Values from experiment

When Fe2O3 (powder, product of iron oxalate decomposed at 500 °C, for Fe) is measured, the hyperfine field is 490 kOe.
When Fe (dilute implanted impurity with one nearest-neighbour vacancy (129Te source), for I) is measured, the hyperfine field is 1010 kOe.
Researchers measured Rh2NiSn (Fm-3m, L2_1 Heusler, for Sn, 300 K) and found that its hyperfine field is 17.4 kOe.
Researchers measured FeOOH (akaganeite (β), second of three subspectra, for Fe, 4 K) and found that its hyperfine field is 478 kOe.